Laboratory data

LaAlO3 (film, effective value, epitaxial film on SrTiO3-buffered Si(001)) | measured | static permittivity 24
MgO (at 60 Hz, 298 K) | measured | static permittivity 9.7